Laboratory data

Q: What bond length has been measured for FeCr2S4 (Fd-3m, spinel, for Cr-S)?
A: 2.413 Å.

Task: give the experimental result for CsNb6I11 (average M-M distance within the M6 cluster, for Nb-Nb).
Answer: bond length 2.826 Å

Q: What bond length has been measured for K2Cd(NO2)4 (first nitrite ligand, both bonds equal, for Cd-O)?
A: 2.406 Å.

Task: give the experimental result for Ca0.922Ba0.300Mn0.923In1.570(PO4)3 (alluaudite type, mean of 4, P2 site, for P-O).
Answer: bond length 1.5376 Å

Task: give the experimental result for CoHg(SCN)4 (for Hg-S).
Answer: bond length 2.559 Å

Q: What bond length has been measured for YbFe2O4 (R-3m, shortest of three Fe-O distances, for Fe-O)?
A: 1.94 Å.

Q: What bond length has been measured for CoTe2 (Pnn2, marcasite, for Co-Te)?
A: 2.5815 Å.

Q: What bond length has been measured for VSe2O6 (short axial bond, for V-O)?
A: 1.61 Å.

Q: What bond length has been measured for SbSBr (Pnma, for Sb-S)?
A: 2.473 Å.

Task: give the experimental result for MgH2 (P42/mnm, α, rutile, equatorial H of MgH6 octahedron, for Mg-H).
Answer: bond length 1.955 Å

Q: What bond length has been measured for Ar (Fm-3m, fcc, for Ar-Ar, 77.3 K)?
A: 3.85 Å.

Q: What bond length has been measured for CsI3 (shorter bond of asymmetric I3- anion, for I-I)?
A: 2.83 Å.

Q: What bond length has been measured for Fe2SiO4 (fayalite (olivine), average over six-coordinate M1 site, for Fe-O)?
A: 2.16 Å.

Q: What bond length has been measured for AlO(OH) (Pnma, diaspore, for O-H)?
A: 0.99 Å.

Q: What bond length has been measured for MnO (Fm-3m, rocksalt, for Mn-O)?
A: 2.2 Å.

Q: What bond length has been measured for (NH4)2SO4 (Pna21, ferroelectric, N(2)-H(7), low temperature, for N-H)?
A: 1 Å.

Q: What bond length has been measured for BaFe12O19 (hexaferrite, shortest Fe-O, trigonal bipyramidal Fe site, for Fe-O)?
A: 1.886 Å.

Q: What bond length has been measured for Ce6Ni6P17 (I-43m, cubic, for Ce-Ce)?
A: 4.139 Å.

Q: What bond length has been measured for XeF2 (tetragonal, corrected for thermal motion, for Xe-F)?
A: 2 Å.

Q: What bond length has been measured for Nb3Cl5O2 (mean, face-capping inner Cl, for Nb-Cl)?
A: 2.454 Å.

Task: give the experimental result for Mg2SiO4 (Pnma, forsterite, Mg(1)-O(1) bond, for Mg-O, 1323 K).
Answer: bond length 2.114 Å

Task: give the experimental result for NiCoFeCrPd (Fm-3m, fcc, average nearest atomic pair distance, first-shell fit).
Answer: bond length 2.55 Å

Task: give the experimental result for NaAl(SO4)2(H2O)12 (alum, water H2O(2), first H, riding-motion corrected, for O-H).
Answer: bond length 1.009 Å

Q: What bond length has been measured for C60 (fcc fullerite, for C-C)?
A: 1.4 Å.

Q: What bond length has been measured for SbSI (Pnma, paraelectric (phase I), for Sb-I, 308 K)?
A: 3.098 Å.

Task: give the experimental result for Ag2H2P2O7 (symmetrical hydrogen bond, second of two, for O-H).
Answer: bond length 1.227 Å

Task: give the experimental result for Fe3(SO4)4(H2O)14 (P-1, roemerite, Fe(1)-O(9), Fe2+ site, for Fe-O).
Answer: bond length 2.141 Å

Task: give the experimental result for SrSn2.05Pb0.95 (P63/mmc, PuAl3 type, shortest Sn-Sn, within h layer, for Sn-Sn).
Answer: bond length 3.029 Å

Task: give the experimental result for SiO2 (quartz, longer of two Si-O bonds, 44 deg to c axis, for Si-O).
Answer: bond length 1.617 Å

Q: What bond length has been measured for Ca2P2O7 (P41, β, to bridging oxygen, second anion, metastable phase, for P-O, 298 K)?
A: 1.62 Å.

Task: give the experimental result for Mo2S3 (metal-metal chains in fully occupied metal layer, for Mo-Mo).
Answer: bond length 2.85 Å

Q: What bond length has been measured for CuCl (4-coordinated, for Cu-Cl)?
A: 2.35 Å.